Values from experiment

formula, source, activation energy of diffusion [kcal/mol]
"Cu (fcc, for Cu)", experimental, 50.4
"Tl (P63/mmc, hcp, for Tl, along c)", experimental, 22.9
"Ti (polycrystal, β, high-energy term of two-exponential fit, for Co, 1183 to 1923 K)", experimental, 61.3
"Nb0.98U0.02 (interdiffusion, for Nb-U, 1773 to 1923 K)", experimental, 148.9
"Zr0.9804Nb0.0196 (for Zr, 1173 to 1473 K)", experimental, 31
"CoFe (polycrystal, γ, for Co, 1285 to 1437 K)", experimental, 69.4
"Zr (polycrystal, β, low-temperature term of two-exponential fit, for Ce, 1153 to 1873 K)", experimental, 41.4
"Ag (Fm-3m, fcc, for Zn)", experimental, 41.7
"Li (polycrystal, for Cd, 355 to 449 K)", experimental, 15
Ni0.95Cr0.05 (for Ni), experimental, 61.5
"Ge (for Cu, 1023 to 1173 K)", experimental, 4.1
"Pr (polycrystal, β, for In, 1073 to 1203 K)", experimental, 28.9
"Ag0.834In0.166 (for In, 773 to 1173 K)", experimental, 36.61
"CaAl2Si4O12(H2O)6 (chabazite, self-diffusion of zeolitic water, for H2O)", experimental, 8.7
"Ni0.82Mo0.18 (polycrystal, for Ni, 1223 to 1623 K)", experimental, 52.2
"Mg2SiO4 (olivine, Fe-Mg interdiffusion, above 1125 C, extrapolated to pure forsterite, pO2 1e-12 atm, for Fe, along c)", experimental, 62
Ni0.8323Mn0.1494Sn0.0183 (for Mn), experimental, 70.85
"Ti (Im-3m, β (bcc), low-temperature range of non-Arrhenius data, for Sc, 1173 to 1523 K)", experimental, 32.7
"Ni0.5001Ga0.4999 (polycrystal, for Ni, 1083 to 1384 K)", experimental, 35
"Ag (for Ag, 914 to 1228 K)", experimental, 45.9
"Cu0.454Ni0.546 (polycrystal, for Cu, 1258 to 1483 K)", experimental, 60.3
"Fe2O3 (polycrystal, for Fe, 1223 to 1323 K)", experimental, 100.2
"Ag0.542Mg0.458 (Pm-3m, B2, for Ag, 773 to 973 K)", experimental, 41.3
"Cu0.785Ni0.215 (polycrystal, for Ni, 1133 to 1386 K)", experimental, 49.7
Ni0.90Cr0.10 (for Ni), experimental, 69
"W (chemical diffusion, 0-300 torr N2, for N, 1673 to 2473 K)", experimental, 28.4
"Zr (Im-3m, polycrystal, β, higher-energy term of two listed, for Mo, 1173 to 1908 K)", experimental, 68.55
"Ti (polycrystal, β, 98.94% pure, for Mo, 1373 to 1833 K)", experimental, 51.3
"Fe0.478Al0.522 (Pm-3m, B2, for Fe, 1173 to 1423 K)", experimental, 66
"Ti (polycrystal, β, low-energy term of two-exponential fit, for Fe, 1193 to 1923 K)", experimental, 30
"Ge (for Te, 1043 to 1173 K)", experimental, 56
Ni (for Cu), experimental, 61.7